Zn2SiO4 (at 589 nm, willemite, anisotropic crystal) | lab-measured | refractive index 1.69
V2O5 | lab-measured | refractive index 2.42
Tl2Zn(SO4)2(H2O)6 (at 589 nm, middle principal value) | lab-measured | refractive index 1.6093
Na2B4O7(H2O)5 (at 589 nm, tincalconite, along c) | lab-measured | refractive index 1.473